Laboratory data

SiC (hexagonal, 300 K) by measurement -> unit cell a = 3.081 Å, c = 15.117 Å
CsGeCl3 (perovskite-type) by measurement -> unit cell a = 5.47 Å
NdGdFe16Co (R-3m, powder, Th2Zn17 type, 298 K) by measurement -> unit cell a = 8.514 Å, c = 12.49 Å
TlReO4 (tetragonal) by measurement -> unit cell a = 5.773 Å, c = 13.357 Å
Rb3Er2Br9 (R-3c, powder, Cs3Tl2Cl9 type) by measurement -> unit cell a = 13.402 Å, c = 19.16 Å
CaPd2 (Fd-3m, MgCu2 type) by measurement -> unit cell a = 7.65 Å
LiTaO3 (film, epitaxial on LiNbO3 (006)) by measurement -> unit cell c = 13.78 Å
La1.85Sr0.15CuO4 (powder, tetragonal) by measurement -> unit cell a = 3.777 Å, c = 13.226 Å
Ca10(PO4)6(OH)2 (P63/m, hydroxyapatite) by measurement -> unit cell a = 9.42 Å, c = 6.88 Å
SmCl3(H2O)6 (298 K) by measurement -> unit cell a = 9.6 Å
LiSrH3 (perovskite type) by measurement -> unit cell a = 3.833 Å
CaUO3 (orthorhombic perovskite type) by measurement -> unit cell a = 5.78 Å, b = 8.29 Å, c = 5.97 Å
YScO3 (GdFeO3 type) by measurement -> unit cell a = 5.431 Å, b = 5.712 Å, c = 7.894 Å
V2C (β_rh, ζ-Fe2N type) by measurement -> unit cell a = 4.567 Å, b = 5.744 Å, c = 5.026 Å
Ti3Au (Pm-3m, L1_2) by measurement -> unit cell a = 4.096 Å
PtTl (hexagonal) by measurement -> unit cell a = 5.616 Å, c = 4.659 Å
ZrO2 (P42/nmc, tetragonal, undoped, primitive cell, 1523 K) by measurement -> unit cell a = 3.644 Å
Si0.9V3C0.1 (Pm-3n, A15) by measurement -> unit cell a = 4.723 Å
Hg3S2Cl2 (γ (kenhsuite), orthorhombic, metastable phase) by measurement -> unit cell c = 9.108 Å
Co (293 K) by measurement -> unit cell a = 2.507 Å, c = 4.069 Å
CsTcO4 (orthorhombic) by measurement -> unit cell a = 5.718 Å, b = 5.918 Å, c = 14.304 Å
Ta0.675Mo0.325 (polycrystal, arc melted) by measurement -> unit cell a = 3.237 Å
FeAl6 (MnAl6 type) by measurement -> unit cell a = 6.464 Å, b = 7.44 Å, c = 8.779 Å
FeSO4(H2O)7 (melanterite, monoclinic) by measurement -> unit cell a = 14.072 Å, b = 6.503 Å, c = 11.041 Å
IrBiS (pyrite-type derivative, ordered, 298 K) by measurement -> unit cell a = 6.143 Å
CdBr2 by measurement -> unit cell a = 3.95 Å
Co0.8Cd0.2Fe2O4 (Fd-3m, ceramic, cubic spinel, 298 K) by measurement -> unit cell a = 8.433 Å
ThAl(UO2)7(PO4)4O2(OH)5(H2O)15 (althupite, triclinic) by measurement -> unit cell a = 13.504 Å, b = 18.567 Å, c = 10.953 Å
Rh (cF4) by measurement -> unit cell a = 3.804 Å
HgBa2Ca2Cu3O8 (P4/mmm, Hg-1223) by measurement -> unit cell c = 15.818 Å
PbSr2Ca2Cu3O9 (pseudotetragonal) by measurement -> unit cell a = 3.834 Å, c = 15.29 Å
Nb3Al2N (filled β-Mn type, cubic) by measurement -> unit cell a = 7.034 Å